composition, source, static permittivity
"(Pb0.94Sr0.06)(Ti0.47Zr0.53)O3 (ceramic, poled, along poling axis, constant stress)", experimental, 1300
"LaTiTaO6 (ceramic, aeschynite, at microwave frequency)", experimental, 24.4